| formula | bond length [Å], experimental |
|---|---|
| AgAuTe4 (sylvanite, shortest of distorted octahedron, for Ag-Te) | 2.67 |
| EuNi2Si2 (I4/mmm, ThCr2Si2 type, for Si-Si) | 2.409 |
| B (R-3m, β-rhombohedral, average over nearest neighbours in whole structure, for B-B) | 1.8 |
| ZnTe (F-43m, zincblende, from lattice constant, for Zn-Te, 298 K) | 2.642 |
| H2O (Fd-3m, ice Ic, for O-O, 110 K) | 2.75 |
| PuMn2 (Fd-3m, Cu2Mg type, Pu-rich, for Mn-Mn) | 2.578 |
| Cs3Re3Cl12 (terminal Cl, out of plane, for Re-Cl) | 2.359 |
| Br2Sb3F16 (within Br2+ cation, for Br-Br) | 2.13 |
| V (for V-V) | 2.618 |
| Na5P3O10 (C2/c, Phase I (high-temperature form), mean of terminal (non-bridging) P-O bonds, for P-O) | 1.48 |
| Fe2Mo6S8 (P-1, triclinic, mean intracluster distance, for Mo-Mo) | 2.68 |
| Fe90Zr10 (amorphous, for Fe-Fe) | 2.45 |
| PdBr2 (P21/c, γ, for Pd-Br) | 2.42 |
| (NH4)2Cr2O7 (non-bridging Cr-O, for Cr-O) | 1.634 |
| BrF5 (Cmc21, shortest Br-F, apical F(1), for Br-F, 153 K) | 1.68 |
| U3O8(OH)2 (short uranyl bond, octahedral U site, for U-O) | 1.83 |
| VCl2 (P-3m1, powder, CdI2 type, for V-Cl) | 2.55 |
| RbMnCl3(H2O)2 (β, Cl(III) site, for Mn-Cl) | 2.501 |
| Pt (fcc, for Pt-Pt) | 2.774 |
| PbCuSO4(OH)2 (short equatorial bonds of elongated CuO6 octahedron, for Cu-O) | 1.96 |
| CrOF3 (P41, shortest of five Cr-F distances, for Cr-F) | 1.744 |
| Ba3Cu2O4Cl2 (Pmma, Cu2 site, for Cu-O, 293 K) | 1.98 |
| BaTiO3 (for Ti-O) | 2 |
| LiTaO3 (R3c, longer Li-O bonds, for Li-O) | 2.313 |
| TiO2 (P42/mnm, rutile, shorter Ti-O bond, for Ti-O) | 1.949 |
| Cr2(NH3)9(H2O)(OH)Cl5(H2O)3 (C2/c, bridging hydroxide, for Cr-O) | 1.983 |
| Ti (β, bcc, for Ti-Ti) | 2.86 |
| LiBr (Fm-3m, rocksalt, for Li-Br, 293 K) | 2.751 |
| TeI (α, trigonal pyramidal Te to terminal I, for Te-I) | 2.74 |
| NaNH2 (Fddd, orthorhombic, for Na-N) | 2.39 |
| V2O5 (Pmmn, orthorhombic, terminal vanadyl oxygen, shortest bond, for V-O) | 1.577 |
| CaSO4 (Cmcm, anhydrite, mean over SO4 tetrahedron, for S-O) | 1.472 |